Laboratory data

- Er (P63/mmc, hcp, 298 K): linear thermal expansion coefficient (experimental) 12.2 10⁻⁶/K
- BeO (1273 K): linear thermal expansion coefficient (experimental) 11.4 10⁻⁶/K
- Y3Al5O12 (Ia-3d, ceramic, garnet, Nd-doped, transparent ceramic): linear thermal expansion coefficient (experimental) 6.9 10⁻⁶/K
- Y3Al5O12 (Ia-3d): linear thermal expansion coefficient (experimental) 9.3 10⁻⁶/K
- HfC (film, fcc): linear thermal expansion coefficient (experimental) 6.73 10⁻⁶/K
- PbS (Fm-3m, rock salt, 100 K): linear thermal expansion coefficient (experimental) 17.55 10⁻⁶/K
- Cr2O3 (mean, within about 25-1000 C): linear thermal expansion coefficient (experimental) 7.8 10⁻⁶/K
- Ce (Fm-3m, γ, 298 K): linear thermal expansion coefficient (experimental) 6.3 10⁻⁶/K
- Al (273 to 873 K): linear thermal expansion coefficient (experimental) 28.3 10⁻⁶/K
- Ti2AlC: linear thermal expansion coefficient (experimental) 8.7 10⁻⁶/K
- Mn (P4132, β, 1002 to 1273 K): linear thermal expansion coefficient (experimental) 43 10⁻⁶/K
- SiC (CVD, at 273 or 293 K): linear thermal expansion coefficient (experimental) 2 10⁻⁶/K
- ZnSe (Irtran 4 material, 300 K): linear thermal expansion coefficient (experimental) 8 10⁻⁶/K
- AlN (ceramic, 98% pure, 293 to 673 K): linear thermal expansion coefficient (experimental) 4.19 10⁻⁶/K
- Y3Al5O12 (298 to 1673 K): linear thermal expansion coefficient (experimental) 8 10⁻⁶/K
- Ti2AlC (along a): linear thermal expansion coefficient (experimental) 7.1 10⁻⁶/K
- LaNbO4 (C2/c, fergusonite, undoped, from unit cell expansion, 298 to 773 K): linear thermal expansion coefficient (experimental) 17.3 10⁻⁶/K
- SiO2 (amorphous, vitreous, 1000 K): linear thermal expansion coefficient (experimental) 0.37 10⁻⁶/K
- LaCrO3 (298 K): linear thermal expansion coefficient (experimental) 8.56 10⁻⁶/K
- ZnO (P63mc, wurtzite, along a, 298 K): linear thermal expansion coefficient (experimental) 4.31 10⁻⁶/K
- Y2O3 (cubic): linear thermal expansion coefficient (experimental) 6.56 10⁻⁶/K
- AlAg2 (polycrystal, polycrystalline average derived from measured a- and c-axis expansion, 400 K): linear thermal expansion coefficient (experimental) 18 10⁻⁶/K
- Hf: linear thermal expansion coefficient (experimental) 6 10⁻⁶/K
- Os (800 K): linear thermal expansion coefficient (experimental) 6.5 10⁻⁶/K